compound, source, unit cell
EuTiO3 (cubic perovskite), experimental, a = 3.89 Å
"V4O9 (powder, orthorhombic)", experimental, "a = 17.926 Å, b = 3.631 Å, c = 9.396 Å"
Fe2Al5 (orthorhombic), experimental, "a = 7.675 Å, b = 6.403 Å, c = 4.203 Å"
SnS (bulk), experimental, "a = 4.33 Å, b = 3.98 Å, c = 11.2 Å"
"NiFe1.8Al0.2O4 (Fd-3m, powder, spinel)", experimental, a = 8.306 Å
"NiSnZr (F-43m, powder, MgAgAs type)", experimental, a = 6.113 Å
"KCaF3 (perovskite, monoclinic pseudocubic doubled cell, 8 formulas)", experimental, a = 8.742 Å
Na3V(PO3)3N (cubic), experimental, a = 9.445 Å